Measured properties

In the laboratory, CaF2 (Fm-3m, at 589 nm, fluorite) shows a refractive index of 1.441.
In the laboratory, Na2Fe(SO4)2(OH)(H2O) (at 589 nm, metasideronatrite, middle principal value) shows a refractive index of 1.575.
According to lab measurements, ZnFe4(SO4)6(OH)2(H2O)18 (at 589 nm, zincocopiapite, greatest principal value) has a refractive index of 1.586.
In the laboratory, CaMoO4 (I41/a, at 589 nm, powellite, in the basal plane) shows a refractive index of 1.974.
In the laboratory, SrF2 (at 5000 nm, cubic) shows a refractive index of 1.44.
According to lab measurements, Al2SiO4F2 (at 589 nm, topaz, colourless, pegmatitic, greatest principal value) has a refractive index of 1.617.
In the laboratory, MnCO3 (at 589 nm, rhodochrosite, greatest principal value) shows a refractive index of 1.817.
In the laboratory, Nb2O5 (film, ion-assisted deposition on K9 glass) shows a refractive index of 2.18.
In the laboratory, Cs2Co(SO4)2(H2O)6 (at 434 nm, least principal value) shows a refractive index of 1.5159.
According to lab measurements, ZnGeP2 (I-42d, at 1000 nm, in the basal plane) has a refractive index of 3.2478.
In the laboratory, CaSO4 (at 486 nm, anhydrite, middle principal value) shows a refractive index of 1.5808.
According to lab measurements, PbSe (at 193 nm, 298 K) has a refractive index of 0.67.
According to lab measurements, PbMoO4 (I41/a, at 404.6 nm, along c) has a refractive index of 2.4429.
According to lab measurements, MnFeSiO4 (Pnma, at 589 nm, olivine, greatest principal value) has a refractive index of 1.85.
According to lab measurements, ZnO (greatest principal value) has a refractive index of 2.03.
In the laboratory, H2Ca5(AsO4)4(H2O)4 (C2/c, at 589 nm, sainfeldite, least principal value) shows a refractive index of 1.6.
In the laboratory, Ba0.7Sr0.3TiO3 (film, at 780 nm, on MgO-buffered Si) shows a refractive index of 1.9767.
According to lab measurements, Ba2ZnGe2O7 (at 589 nm, greatest principal value) has a refractive index of 1.764.
In the laboratory, Mn7(AsO4)2(OH)8 (allactite, violet light, middle principal value) shows a refractive index of 1.795.
According to lab measurements, PbTiO3 (n_infinity, electronic long-wavelength limit, along c) has a refractive index of 2.52.
According to lab measurements, BaFe2Si2O7 (P21/c, at 589 nm, andremeyerite, natural crystal, minor Mn and Mg, least principal value) has a refractive index of 1.74.
In the laboratory, FeWO4 (ferberite, single listed value for biaxial crystal) shows a refractive index of 2.305.
According to lab measurements, TiO2 (I41/amd, powder, anatase, pigment, mean index) has a refractive index of 2.55.
According to lab measurements, CdSe (film, at 1000 nm) has a refractive index of 2.5.
In the laboratory, KAlSi3O8 (P-1, at 589 nm, microcline, natural, Pontiskalk, middle principal value) shows a refractive index of 1.5218.
According to lab measurements, UO2SO4(H2O)3 (at 589 nm, least principal value) has a refractive index of 1.574.
In the laboratory, K2SeO4 (at 434 nm, orthorhombic, greatest principal value) shows a refractive index of 1.5576.
In the laboratory, (NH4)2Zn(SO4)2(H2O)6 (at 656 nm, least principal value) shows a refractive index of 1.4862.
In the laboratory, KAlSi2O6 (leucite, mean of principal indices) shows a refractive index of 1.51.
In the laboratory, CaH2P2O7 (at 589 nm, along c) shows a refractive index of 1.518.
According to lab measurements, ZnTe (at 589 nm) has a refractive index of 3.06.
According to lab measurements, KNbO3 (at 3000 nm, orthorhombic, middle principal value, 295 K) has a refractive index of 2.1498.